Measured properties

KIO4 (127I, relative to ZnTe, for I) by measurement -> isomer shift 0.7 mm/s
Li13Sn5 (relative to BaSnO3, first 2d site, for Sn, 298 K) by measurement -> isomer shift 2.04 mm/s
Fe2(PO4)O (Pnma, α, Fe(II) site, relative to α-iron, for Fe, 295 K) by measurement -> isomer shift 1.099 mm/s
Fe2Si2O6 (ferrosilite, Fe2+ at M2 site, relative to metallic iron, for Fe, 298 K) by measurement -> isomer shift 1.13 mm/s
FeCoF5(H2O)7 (relative to metallic Fe, for Fe, 293 K) by measurement -> isomer shift 0.44 mm/s
K4Fe(CN)6 (relative to metallic iron, for Fe, 143 K) by measurement -> isomer shift 0.04 mm/s
YCo2Fe2B (6i site, relative to alpha-Fe, for Fe, 78 K) by measurement -> isomer shift 0.07 mm/s
FeBr3 (relative to alpha-Fe, for Fe, 78 K) by measurement -> isomer shift 0.55 mm/s
FeTiNdO5 (4f site, relative to iron, for Fe) by measurement -> isomer shift 0.44 mm/s
FeTiO3 (ilmenite, relative to alpha-Fe, natural mineral, minor phase in norite, for Fe, 298 K) by measurement -> isomer shift 0.97 mm/s
NaI (129I, against ZnTe source at 77 K, for I, 77 K) by measurement -> isomer shift -0.46 mm/s
Fe4(OH)8Cl (green rust GR1, Fe(III) doublet D3, vs alpha-Fe at ambient, for Fe, 78 K) by measurement -> isomer shift 0.47 mm/s
Li2Sn5 (relative to BaSnO3, 8i site, for Sn, 298 K) by measurement -> isomer shift 2.49 mm/s
NaSnF3 (against alpha-Sn, for Sn, 80 K) by measurement -> isomer shift 1.07 mm/s
Fe3O4 (relative to metallic iron; sextet with 49.2 T field, for Fe) by measurement -> isomer shift 0.3 mm/s
Fe0.651Ni0.349 (fcc, against alpha-Fe, low-field component, for Fe, 298 K) by measurement -> isomer shift 0.009 mm/s